Experimental results

composition	formation enthalpy (experimental) [kJ/mol]
Th2S3 (Pnma, 298.15 K)	-1084
CaCO3 (aragonite, 298 K)	-1207.1
CaCO3 (R-3c, calcite, 298 K)	-1207.6
Cr2O3 (R-3c, eskolaite, 298 K)	-1135
MgCO3 (298 K)	-1112.9
Ag2S (orthorhombic)	-32.61
MgCe (298 K)	-16.108
AlF3 (trigonal, 298.15 K)	-1510
CuSO4 (298.15 K)	-772.2
PtS (298 K)	-81.671
LiAlSiO4 (eucryptite, 298.15 K)	-2123.3
Na2WO4 (cubic, 298 K)	-1546.8
Cs2S (298 K)	-339.5
Co(OH)2 (precipitated)	-539.7
CuS (P63/mmc, covellite, 298 K)	-54.6
UO2(NO3)2 (298 K)	-1377.4
CdO	-256.9
LaPO4 (monoclinic, 298 K)	-1912.5
NaBr (cubic, 298 K)	-361
KSCN (298 K)	-203
SrWO4 (298 K)	-1639.7
NiS (α, 298 K)	-94.14
MoO2 (P21/c, 298 K)	-588.9
FeSO4(H2O)7 (P21/c, melanterite, 298.15 K)	-3015
S (β, relative to α-S, 298 K)	0.33
Sb2O3 (orthorhombic, 298 K)	-705.5
CdBr2 (293 K)	-314.4
FeCO3 (siderite, 298 K)	-761.18
Mn3C (298 K)	-15.062
NiSi2	-78.62
Li2UO4 (298.15 K)	-1967.4
CaAl2(Al2Si2O10)(OH)2 (margarite, 298.15 K)	-6239.6